Measured properties

DySbTe3 (R-3m, Bi2Te2S type) by measurement -> unit cell a = 4.5 Å, c = 30.38 Å
InPS4 (tetragonal) by measurement -> unit cell c = 9.058 Å